{"formula": "Ni (film, electrodeposited, Watts bath pH 3.0, annealed 430 C 15 min)", "source": "measured", "Vickers hardness [kgf/mm²]": 66}
{"formula": "FeCoCrNi", "source": "measured", "Vickers hardness [kgf/mm²]": 89.52}
{"formula": "Au (film, hard unalloyed electrodeposit)", "source": "measured", "Vickers hardness [kgf/mm²]": 200}
{"formula": "TiN (film, hard coating, load 0.05 kgf, mean of reported values)", "source": "measured", "Vickers hardness [kgf/mm²]": 2300}
{"formula": "Pd (99.99% pure, vacuum annealed 3 h at 1300 C, 873 K)", "source": "measured", "Vickers hardness [kgf/mm²]": 28}
{"formula": "Pd0.90Rh0.10 (before hydrogen cycling)", "source": "measured", "Vickers hardness [kgf/mm²]": 76}
{"formula": "TiN (film, hard coating 1-4 um thick)", "source": "measured", "Vickers hardness [kgf/mm²]": 2300}
{"formula": "ZrO2 (ceramic)", "source": "measured", "Vickers hardness [kgf/mm²]": 1300}
{"formula": "W ((100) face, 200 g load, grown on a Pintsch wire)", "source": "measured", "Vickers hardness [kgf/mm²]": 362}
{"formula": "CaCO3 (R-3c, (10-11) face, calcite, cleavage face, toward the side corners, 10 um indent diagonal, Meyer exponent 1.90)", "source": "measured", "Vickers hardness [kgf/mm²]": 161.4}
{"formula": "Mo2C (film, hexagonal)", "source": "measured", "Vickers hardness [kgf/mm²]": 1800}
{"formula": "TiN (film, reactively sputtered, -100 V substrate bias, 50 gf load, 298 K)", "source": "measured", "Vickers hardness [kgf/mm²]": 3070}
{"formula": "Pt0.909Rh0.091 (annealed)", "source": "measured", "Vickers hardness [kgf/mm²]": 55}
{"formula": "NbB2", "source": "measured", "Vickers hardness [kgf/mm²]": 2600}
{"formula": "PdSbSe (P213, milotaite, synthetic, 100 g load)", "source": "measured", "Vickers hardness [kgf/mm²]": 465}
{"formula": "LiF (Fm-3m, NaCl-type)", "source": "measured", "Vickers hardness [kgf/mm²]": 122.7}